Experimental results

Task: give the experimental result for W ((110) face, mean value, from positive to negative ion ratio of NaCl beam, 1800 to 2200 K).
Answer: work function 5.03 eV